Values from experiment

MgO (for Mg-O) by measurement -> bond length 2.105 Å
CsSb2F7 (shortest of several unequal bonds, for Sb-F) by measurement -> bond length 2.01 Å
H2O2 (solid, for O-O) by measurement -> bond length 1.453 Å
Ba (bcc, for Ba-Ba) by measurement -> bond length 4.348 Å